Pb0.8Bi0.2ZrO3 (ceramic, orthorhombic perovskite, approximate) | lab-measured | static permittivity 610
Al2SiO5 (sillimanite, radio frequency) | lab-measured | static permittivity 4.8
LiTaO3 (at 94 GHz, along c) | lab-measured | static permittivity 42
Sr0.50Ba0.50Nb2O6 (10 kHz, along c) | lab-measured | static permittivity 500